Reported measurements

Ni(IO3)2 (298 K) | experimental | formation enthalpy -124.5 kcal/mol
TlI (298 K) | experimental | formation enthalpy -31.1 kcal/mol
CaSO4(H2O)0.5 (alpha, 298 K) | experimental | formation enthalpy -376.85 kcal/mol
CdTe (F-43m, zincblende) | experimental | formation enthalpy -22.1 kcal/mol
FePO4 (heterosite) | experimental | formation enthalpy -299.6 kcal/mol
ZrO2 | experimental | formation enthalpy -260 kcal/mol
PdTe (298 K) | experimental | formation enthalpy -9 kcal/mol
Al2SiO5 (Pnma, sillimanite, 291 K) | experimental | formation enthalpy -623.7 kcal/mol
SrI2(H2O)2 (298 K) | experimental | formation enthalpy -282.8 kcal/mol
Zn(NO3)2(H2O)1 (298.15 K) | experimental | formation enthalpy -192.4 kcal/mol
CsBr (Pm-3m, CsCl structure, 298 K) | experimental | formation enthalpy -97.7 kcal/mol
CoP (orthorhombic, 298 K) | experimental | formation enthalpy -30 kcal/mol